Experimental results

| composition | saturation magnetostriction [10⁻⁶], measured |
|---|---|
| NiFe2O4 (polycrystal, 298 K) | -27 |
| Y3Fe5O12 (along [100], 298 K) | -1.3 |
| YFe2 (film, crystalline sputtered film) | 1.7 |
| Fe88.9Al11.1 (along [111]) | -7 |
| Tb (polycrystal, 78 K) | 1230 |
| Y3Fe4.25Al0.75O12 (along [111], 300 K) | -2 |
| Dy (strain along c, field along a, along c, 20 K) | 300 |
| Ni0.7841Fe0.1602Mo0.0085Cu0.0221Cr0.0112V0.0138 (along [111]) | 0.44 |
| Fe52Co10Nb8B30 (amorphous) | 7.4 |
| Fe0.311Ni0.689 (polycrystal, 293 K) | 12 |
| CoFe (Pm-3m, CsCl type (B2), atomically ordered, approximate, along [111]) | 30 |
| YFe2 (Laves, 298 K) | 1.7 |
| Fe67Co18B14Si (amorphous) | 35 |
| Co0.25Mn0.75Fe2O4 (along [111], 290 K) | 19 |
| Fe0.311Ni0.689 (polycrystal, fcc, 70 wt% Ni, 293 K) | 12 |
| Gd3Fe5O12 (Ia-3d, garnet, along [111], 78 K) | -4.7 |